Measured properties

Bi0.603Sm0.067Ba0.33Fe0.67Ti0.33O3 (ceramic) | lab-measured | breakdown field 200 kV/cm
GaAs (n-type, donor doping 1e16 cm-3, 300 K) | lab-measured | breakdown field 400 kV/cm
Na0.7Bi0.1NbO3 (ceramic) | lab-measured | breakdown field 250 kV/cm
BaTiO3 | lab-measured | breakdown field 300 kV/cm
Pb0.91La0.06ZrO3 (film, perovskite, about 260 nm thick film) | lab-measured | breakdown field 1541 kV/cm
BaTiO3 (ceramic, coarse-grained sintered ceramic without glass additive) | lab-measured | breakdown field 226 kV/cm
(K0.48Na0.52)0.88Bi0.04NbO3 (ceramic) | lab-measured | breakdown field 189 kV/cm
TiO2 (ceramic, tape-cast, 0.1 mm thick) | lab-measured | breakdown field 1400 kV/cm